Values from experiment

[experimental] Fe0.512Ni0.488 (50 mass% Ni): saturation magnetisation = 1.6 T
[experimental] Fe0.5Ni0.5 (fcc, nominal 50:50, 300 K): saturation magnetisation = 1.6 T
[experimental] Fe7Se8 (NiAs-type): saturation magnetisation = 0.088 T
[experimental] Fe0.923Si0.077: saturation magnetisation = 2 T
[experimental] Sm0.3Lu0.3Y1.48Ca0.92Ge0.92Fe4.08O12 (film, garnet): saturation magnetisation = 0.032 T
[experimental] Bi0.8Er0.2FeO3 (Pnma, film, orthorhombic Pnma, weak ferromagnetism, maximum field 30 kOe, substrate contribution subtracted, 298 K): saturation magnetisation = 0.016 T
[experimental] Eu3Fe5O12 (Ia-3d, garnet, 298 K): saturation magnetisation = 0.12 T
[experimental] Ni0.444Fe0.311Co0.245 (Perminvar, nominal 45Ni-30Fe-25Co taken as wt%, annealed): saturation magnetisation = 1.5 T
[experimental] Fe3O4 (spinel, 298 K): saturation magnetisation = 0.6 T
[experimental] Fe3O4 (magnetite, 298 K): saturation magnetisation = 0.61 T
[experimental] MgAl0.30Fe1.70O4 (Fd-3m, ceramic, spinel): saturation magnetisation = 0.088 T
[experimental] Fe (polycrystal, annealed ingot iron, commercial purity): saturation magnetisation = 2.1 T
[experimental] CuFe2O4 (Fd-3m, spinel, 293 K): saturation magnetisation = 0.17 T
[experimental] Co67Ni3Fe4Mo2B12Si12 (amorphous, saturation induction): saturation magnetisation = 0.72 T